Values from experiment

According to lab measurements, HK(UO2)(SiO4)(H2O)1.5 (P21, boltwoodite, calculated from X-ray cell) has a density of 4.46 g/cm³. In the laboratory, Bi7Ta3O18 shows a density of 9.395 g/cm³. According to lab measurements, Al(NO3)3(H2O)9 (monoclinic) has a density of 1.714 g/cm³. According to lab measurements, PbSiO3 (alamosite, monoclinic) has a density of 6.49 g/cm³. In the laboratory, SrSO4 (celestite) shows a density of 4 g/cm³. According to lab measurements, Be(OH)2 (amorphous powder or crystals, 298 K) has a density of 1.92 g/cm³. In the laboratory, CaS (oldhamite, 298 K) shows a density of 2.58 g/cm³. According to lab measurements, CaV2O2(PO4)2(H2O)5 (sincosite, approximate) has a density of 2.84 g/cm³. According to lab measurements, Ca(OH)2 (P-3m1, portlandite, from X-ray cell) has a density of 2.241 g/cm³. In the laboratory, Ru (293 K) shows a density of 12.39 g/cm³. In the laboratory, Pu (Fddd, γ, 508 K) shows a density of 17.14 g/cm³. In the laboratory, Cu2(MoO4)(SeO3) (P21/c, calculated from unit cell) shows a density of 4.607 g/cm³. According to lab measurements, Ca2SiO4 (orthorhombic (II)) has a density of 3.28 g/cm³. In the laboratory, Na2Al2Si3O10(H2O)2 (natrolite) shows a density of 2.23 g/cm³. According to lab measurements, Os (hcp, 293 K) has a density of 22.57 g/cm³. According to lab measurements, (NH4)2SiF6 (P-3m1, bararite, observed) has a density of 2.15 g/cm³. In the laboratory, Ca4Al5(PO4)6(OH)5(H2O)11 (montgomeryite, specific gravity of mineral) shows a density of 2.53 g/cm³. According to lab measurements, Rb2Hg(CN)4 (R-3c, α) has a density of 2.881 g/cm³. According to lab measurements, Te (α, 300 K) has a density of 6.25 g/cm³. In the laboratory, KPF6 (298 K) shows a density of 2.55 g/cm³. According to lab measurements, FeO (Fm-3m, rock-salt, wuestite Fe_xO, nominally FeO, 298 K) has a density of 5.87 g/cm³. According to lab measurements, Ca4Fe2Si6O15(OH)6 (tungusite, specific gravity of natural mineral) has a density of 2.59 g/cm³. In the laboratory, MgSiO3 (majorite, 298 K) shows a density of 3.522 g/cm³. In the laboratory, CsBa2SnS4Cl (β, tetragonal) shows a density of 4.438 g/cm³. In the laboratory, Mg2SiO4 (wadsleyite, up to 3 wt% possible) shows a density of 3.47 g/cm³. According to lab measurements, Dy2S3 (type D) has a density of 5.75 g/cm³. According to lab measurements, Al2Se3 (α, 300 K) has a density of 3.9 g/cm³. In the laboratory, Pb5(VO4)3Cl shows a density of 6.9 g/cm³. In the laboratory, ZrC (298 K) shows a density of 6.55 g/cm³. According to lab measurements, LiAl(SiO3)2 (monoclinic (spodumene)) has a density of 3.18 g/cm³. According to lab measurements, MgAl2O4 has a density of 3.65 g/cm³. According to lab measurements, ThSiO4 (P21/c, huttonite (monazite type), natural mineral, specific gravity) has a density of 7.1 g/cm³.